| Crystal | $E_g$ (eV) |
|---|---|
| B₂OsY | 0 |
| Re₃Si₅Y₂ | 0 |